formula	standard entropy (experimental) [cal/(mol K)]
Na2W2O7 (298 K)	60.8
P4O10 (hexagonal (H form), 298.15 K)	54.66
P (form listed as P, not P4)	5.45
GeO2 (quartz form, 298 K)	13.21
Fe3Si (298 K)	24.8
Mo2S3 (298 K)	28.5
Th3N4 (298 K)	43.7
MnMoO4 (298 K)	31.5
S (orthorhombic)	7.62
MoO3 (molybdite, 298 K)	18.58
GeO2 (tetragonal, 298 K)	9.5
CsBrO3 (298 K)	38.8
Nd2Se3 (298 K)	53.6
Mg(OH)2 (P-3m1, brucite, 298 K)	15.09
NdS (298 K)	18.6
Fe0.947O (wüstite, 298.15 K)	13.76